Values from experiment

As measured, Cu2O (cubic, 298 K) is found to have a density of 6 g/cm³.
Ti3Zn2O8 (ordered spinel) was studied experimentally, and its density equals 4.52 g/cm³.